Measured properties

Measurements on Tl4SiSe4 yield a monoclinic angle β of 99.93 °.
By experiment, one obtains for CrS (monoclinic) a monoclinic angle β of 101.6 °.
By experiment, one obtains for CeTi2O6 a monoclinic angle β of 119.25 °.
Measurements on KB5O8 (γ) yield a monoclinic angle β of 95.8 °.
Measurements on CaBe2P2O8 (hurlbutite) yield a monoclinic angle β of 89.5 °.
Measurements on CsV3(H2O)2(B2P4O16(OH)4) (monoclinic) yield a monoclinic angle β of 110.67 °.
By experiment, one obtains for Na2Si2O5 (natrosilite) a monoclinic angle β of 104.12 °.
Measurements on Sr3UO6 yield a monoclinic angle β of 90.2 °.
Measurements on Li0.89PbVS3 (monoclinic) yield a monoclinic angle β of 98.8 °.
Measurements on CdTm4S7 (monoclinic) yield a monoclinic angle β of 105 °.
By experiment, one obtains for YbCl3 (AlCl3 type, 298 K) a monoclinic angle β of 110.4 °.
Measurements on K6P6O18(H2O)3 yield a monoclinic angle β of 107.18 °.
By experiment, one obtains for MgCl2(H2O)6 (bischofite) a monoclinic angle β of 93.74 °.
By experiment, one obtains for S (β-S8, monoclinic, ordered low-temperature form, 113 K) a monoclinic angle β of 95.71 °.
Measurements on NaMnF4(H2O)3 yield a monoclinic angle β of 103.78 °.
Measurements on Fe(H2O)2B2P2O8(OH)2(H2O) (monoclinic) yield a monoclinic angle β of 90.304 °.
By experiment, one obtains for Pr2Re3B6 a monoclinic angle β of 90.84 °.
Measurements on Xe2SO3F3AsF6 (P21/n setting) yield a monoclinic angle β of 91.28 °.
Measurements on LiAgIn2GeS6 (monoclinic) yield a monoclinic angle β of 109.91 °.
Measurements on Ag7SnP3S12 (monoclinic) yield a monoclinic angle β of 119.87 °.
By experiment, one obtains for NaPdF4 (powder, KBrF4 type, monoclinic) a monoclinic angle β of 114 °.
Measurements on MgBr2(H2O)6 (MgCl2·6H2O type, monoclinic) yield a monoclinic angle β of 93.5 °.
Measurements on Nd2Ti2O7 yield a monoclinic angle β of 98.5 °.
Measurements on Mg2(CO3)(HBO3)(H2O)5 (canavesite) yield a monoclinic angle β of 114.9 °.